Reported measurements

In the laboratory, CsAl(SO4)2(H2O)12 (at about 10 MHz, constant stress, 293 K) shows a static permittivity of 5.5. In the laboratory, CuSO4 (anhydrous, at 60 MHz, 293 K) shows a static permittivity of 10. According to lab measurements, BaSO4 (along a) has a static permittivity of 7.6. According to lab measurements, BeO (ceramic, at MHz frequencies, 298 K) has a static permittivity of 5.8. According to lab measurements, NH4H2PO4 (in the basal plane, 294.5 K) has a static permittivity of 57. In the laboratory, Ba0.6Sr0.4TiO3 (10 kHz, zero bias after field cycle, paraelectric phase, along [100], 293 K) shows a static permittivity of 7760. According to lab measurements, Na2MoO4 (ceramic, α, at 13.394 GHz, sintered at 660 °C) has a static permittivity of 4.1. In the laboratory, Gd2O3 (film, ion-beam-assisted deposition) shows a static permittivity of 7.4.